Reported measurements

## Be
Lab-measured results
heat capacity: 16.4 J/(mol K)